| formula | Schottky barrier for electrons [eV], lab-measured |
|---|---|
| Si ((111) face, (7x7) interface, laterally homogeneous, with Ag) | 0.7 |
| Si (n-type, approximate typical value, thin silicide layer forms at interface, with Ti) | 0.6 |
| GaN (n-type, Ni/Au contact, approximate; high-temperature I-V and low-temperature C-V agree, with Ni) | 1.1 |
| ZnO ((11-20) face, oxygen plasma treated, ideality factor 1.5, with Ag) | 0.84 |